Na2ZrSi4O11 (C2/c, vlasovite) by measurement -> density 2.97 g/cm³
Mn3O4 (hausmannite, specific gravity of mineral) by measurement -> density 4.86 g/cm³
Al5O1.4C2.1N0.5 (polycrystal, hexagonal, X-ray density, approximate O, C and N contents) by measurement -> density 3.12 g/cm³
Cu (Fm-3m, polycrystal, fcc) by measurement -> density 8.955 g/cm³